formula & method & refractive index \\
\hline
C (Fd-3m, at 643 nm, diamond, 287 K) & experiment & 2.4109 \\
GaN (P63mc, wurtzite, away from band edge, 300 K) & experiment & 2.3 \\
TiO2 (at 589 nm, rutile, greatest principal value) & experiment & 2.903 \\
ZnS (P63mc, at 360 nm, wurtzite, along c) & experiment & 2.709 \\
Al2(PO4)(VO4)(H2O)8 (at 589 nm, schoderite, middle principal value) & experiment & 1.563 \\
GaN (at 632 nm) & experiment & 2.38 \\
MoO3 (film, at 400 nm, CVD on Si at 200 °C, effective value) & experiment & 1.8 \\
MnHAsO4(H2O) (P21/c, at 589 nm, krautite, least principal value) & experiment & 1.62 \\
NaF (at 219 nm) & experiment & 1.3665 \\
CaAlB3O7 (Cmme, at 589 nm, johachidolite, least principal value) & experiment & 1.712 \\
InAs (at 400 nm) & experiment & 3.2575 \\
Cu2Ca2Si3O10(H2O)2 (at 589 nm, kinoite, least principal value) & experiment & 1.638 \\